Values from experiment

- PbS (for Ni, 473 to 773 K): diffusion prefactor D0 (experimental) 18 cm²/s
- Mo (for Mo): diffusion prefactor D0 (experimental) 0.4 cm²/s
- Si (substitutional Au, vacancy mechanism, for Au): diffusion prefactor D0 (experimental) 0.0027 cm²/s
- Co0.9Mn0.1 (interdiffusion, for Co-Mn, 1133 to 1423 K): diffusion prefactor D0 (experimental) 3.1 cm²/s